Laboratory data

[lab-measured] Be (hexagonal, polarised along [010], along [100], 293 K): transverse speed of sound = 9.04 km/s
[lab-measured] Mg1.86Fe0.14SiO4 (olivine, displacement along [0-11], along [011]): transverse speed of sound = 4.569 km/s
[lab-measured] TlBr (along [100], 293 K): transverse speed of sound = 0.999 km/s
[lab-measured] NaF (along [100]): transverse speed of sound = 3.17 km/s
[lab-measured] Bi12GeO20 (along [110]): transverse speed of sound = 1.8 km/s
[lab-measured] Ca3Al2(SiO4)3 (Ia-3d, grossular garnet, isotropic average from elastic moduli, 300 K): transverse speed of sound = 5.453 km/s
[lab-measured] GeO2 (P42/mnm, rutile, Hill average of single-crystal elastic constants, 293 K): transverse speed of sound = 4.902 km/s
[lab-measured] Fe1.92Mg0.69Ca0.33Mn0.06Al2Si3O12 (Ia-3d, garnet, displacement [1-10], along [110]): transverse speed of sound = 4.92 km/s
[lab-measured] Na2Al2Si3O10(H2O)2 (natrolite, displacement along [100], along [011]): transverse speed of sound = 3.84 km/s
[lab-measured] SnO2 (P42/mnm, rutile): transverse speed of sound = 3.84 km/s
[lab-measured] Fe2O3 (298 K): transverse speed of sound = 4.16 km/s
[lab-measured] Na0.76Ca0.24Al1.24Si2.76O8 (plagioclase, displacement along [010], along [001]): transverse speed of sound = 2.59 km/s
[lab-measured] KCl (Fm-3m, rock salt, Hill average of single-crystal elastic constants, 298 K): transverse speed of sound = 2.196 km/s
[lab-measured] NaCl (halite, isotropic polycrystal average): transverse speed of sound = 2.59 km/s
[lab-measured] AgI (F-43m, polycrystal, B3): transverse speed of sound = 0.86 km/s
[lab-measured] BaO (Fm-3m, rock salt, adiabatic, Hill average of single-crystal constants, 280 K): transverse speed of sound = 2.473 km/s